Ti5Si3 (load 100 g) was studied experimentally, and its microindentation hardness equals 986 kgf/mm². NiSi2 (Fm-3m, CaF2 type, 50 g load, 298 K) was studied experimentally, and its microindentation hardness equals 1020 kgf/mm².